## Ni0.5Pt0.5 (solid solution from solid elements, 298 K)
Measured results
formation enthalpy: -9.264 kJ/mol

## SrO
Measured results
formation enthalpy: -589.5 kJ/mol

## As2O4 (298 K)
Measured results
formation enthalpy: -734.3 kJ/mol

## Ca(ClO4)2 (298.15 K)
Measured results
formation enthalpy: -737 kJ/mol